Reported measurements

Researchers measured HBO2 (monoclinic β, P21/c setting, 183 K) and found that its monoclinic angle β is 93.5 °.

When Cs(UO2)(NbO4) is measured, the monoclinic angle β is 105.1 °.

When SmK(PO3)4 (type III) is measured, the monoclinic angle β is 92 °.

When Mn3O(SeO3)3 (powder, 298 K) is measured, the monoclinic angle β is 118.79 °.

Researchers measured Ca0.98Ti0.86Al0.08Fe0.05SiO5 (titanite, natural, annealed at 1000 C, 298 K) and found that its monoclinic angle β is 113.77 °.

Researchers measured Na2Cu(SO4)2(H2O)2 (kröhnkite) and found that its monoclinic angle β is 108.4 °.

Researchers measured TaFeTe4 (α, 85 K) and found that its monoclinic angle β is 110.67 °.

Researchers measured AgCuF3 (monoclinic distorted perovskite) and found that its monoclinic angle β is 91.2 °.

Researchers measured Pu (alpha, 298 K) and found that its monoclinic angle β is 101.74 °.

When Cs3Cu3Cl8OH (monoclinic, 173 K) is measured, the monoclinic angle β is 114.85 °.

When CuTb3.33Pb1.5S7 (monoclinic) is measured, the monoclinic angle β is 104.96 °.

Researchers measured Pb5(VO4)2(CrO4)2(H2O) (cassedanneite) and found that its monoclinic angle β is 115.93 °.

Researchers measured KFeSi3O8 (Fe-sanidine, monoclinic) and found that its monoclinic angle β is 116.1 °.

When AgGaP2O7 (NaFeP2O7 (II) type) is measured, the monoclinic angle β is 112.18 °.

When Cd4SiS6 (monoclinic) is measured, the monoclinic angle β is 110.5 °.

When CaSb4O4(OH)2(SO4)2(H2O)2 (peretaite) is measured, the monoclinic angle β is 96 °.